Measurements on Au (300 K) yield a linear thermal expansion coefficient of 14 10⁻⁶/K.

Measurements on Bi2Te3 (R-3m, tetradymite, 300 K) yield a linear thermal expansion coefficient of 16 10⁻⁶/K.

By experiment, one obtains for Y0.94Tm0.06AlO3 (6 at% Tm-doped YAP, along b) a linear thermal expansion coefficient of 5 10⁻⁶/K.

Measurements on Te (along c, 295 K) yield a linear thermal expansion coefficient of -2.9 10⁻⁶/K.